Fe2O3 (α, uniaxial collinear, zero field, 4.2 K) | lab-measured | magnetic order antiferromagnetic
Fe0.467V0.533 (Pm-3m, CsCl type (B2)) | lab-measured | magnetic order ferromagnetic
Ho2Fe3Si5 (P4/mnc, Sc2Fe3Si5 type) | lab-measured | magnetic order antiferromagnetic
ErFe2Si2 | lab-measured | magnetic order antiferromagnetic